- CrO2 (P42/mnm, rutile): Curie temperature (lab-measured) 122 °C
- Ni0.979W0.021: Curie temperature (lab-measured) 270 °C
- Pt3Co (atomically disordered): Curie temperature (lab-measured) 209 °C
- Ni (polycrystal, 99.9% Ni, annealed): Curie temperature (lab-measured) 358 °C
- Mg1.2667Fe1.6Nb0.1333O4 (Fd-3m, ceramic, spinel, slowly cooled from 1200 C): Curie temperature (lab-measured) 298 °C
- Fe2O3 (powder, γ): Curie temperature (lab-measured) 675 °C
- Fe (alpha): Curie temperature (lab-measured) 765 °C
- MgFe2O4 (spinel, fraction 0.19 of A sites occupied by Mg): Curie temperature (lab-measured) 339 °C
- Ni (commercial purity, >99%): Curie temperature (lab-measured) 354 °C
- CuFe2O4 (tetragonal spinel): Curie temperature (lab-measured) 455 °C
- Ni0.647Fe0.335Mo0.018 (3Mo-65Ni-Fe wt%): Curie temperature (lab-measured) 520 °C
- Fe0.717Al0.283 (16 wt% Al, quenched from 600 C): Curie temperature (lab-measured) 400 °C
- Ni0.3Zn0.7Fe2O4 (ceramic, spinel): Curie temperature (lab-measured) 130 °C
- Fe2.4Ti0.6O4 (Fd-3m, titanomagnetite, inverse spinel): Curie temperature (lab-measured) 150 °C
- Fe80P14B6 (amorphous): Curie temperature (lab-measured) 344 °C
- Co0.04Fe2.96O4 (inverse spinel): Curie temperature (lab-measured) 570 °C